{"formula": "SiC (ceramic, 5% porosity)", "source": "experimental", "Young's modulus [GPa]": 467}
{"formula": "MgO (298 K)", "source": "experimental", "Young's modulus [GPa]": 300}
{"formula": "Sn (I41/amd, β, 298 K)", "source": "experimental", "Young's modulus [GPa]": 50}
{"formula": "ZnO (P63mc, wurtzite, Voigt average from measured single-crystal stiffnesses)", "source": "experimental", "Young's modulus [GPa]": 115}